Reported measurements

| compound | reflectance [%], measured |
|---|---|
| MnFe2O4 (Fd-3m, jacobsite, green light, polished section, natural mineral) | 19.5 |